Experimental results

compound & method & density [g/cm³] \\
\hline
MnSn(OH)6 (P42/n, tetrawickmanite, X-ray density) & experiment & 3.79 \\
InP (F-43m, zincblende, 700 K) & experiment & 4.763 \\
CaMg2Cl6(H2O)12 (tachhydrite) & experiment & 1.67 \\
Al2SiO5 (Pnnm, andalusite, from specific gravity) & experiment & 3.16 \\